Values from experiment

Task: give the experimental result for MoS2 (amorphous, jordisite, natural mineral).
Answer: Vickers hardness 178 kgf/mm²

Task: give the experimental result for Nd (298 K).
Answer: Vickers hardness 83 kgf/mm²